Experimental results

Measurements on Mo2C (hexagonal) yield a unit cell of a = 3 Å, c = 4.72 Å.
Measurements on CsFeF4 (α, orthorhombic, 298 K) yield a unit cell of a = 7.796 Å.